Experiment gives AgMg (beta', 300 K) an elastic constant C11 of 83.8 GPa.